Experimental results

HfB2 by measurement -> work function 3.5 eV
Au (film, standard reference value used for calibration) by measurement -> work function 5.1 eV
LaB6 (ceramic, polycrystalline, 96.2% dense, from electron emission study) by measurement -> work function 2.4 eV
Rb (polycrystal) by measurement -> work function 2.21 eV
Sr by measurement -> work function 2.4 eV
Co by measurement -> work function 4.7 eV
In2O3 (Sn-doped (ITO)) by measurement -> work function 4.7 eV
C (graphene, CVD graphene, before chemical doping) by measurement -> work function 4.5 eV
Zr by measurement -> work function 4.16 eV
Rh ((111) face) by measurement -> work function 5.6 eV
TiO2 (not activated) by measurement -> work function 6.21 eV
Ta (Im-3m, bcc) by measurement -> work function 4.15 eV
Cs by measurement -> work function 1.88 eV
Mo ((112) face, bcc) by measurement -> work function 4.55 eV
Al2O3 by measurement -> work function 4.8 eV
Pb by measurement -> work function 4.05 eV
Al (Fm-3m, fcc) by measurement -> work function 4.19 eV
W (Im-3m, (211) face, bcc) by measurement -> work function 4.9 eV
Ta by measurement -> work function 4.2 eV
Ni (film, as evaporated) by measurement -> work function 5.03 eV
Sr (approximate) by measurement -> work function 2.74 eV
Pt by measurement -> work function 5.38 eV
Ba3Sm4O9 (thermionic, 1300 K) by measurement -> work function 2.32 eV
Y (polycrystal) by measurement -> work function 3.2 eV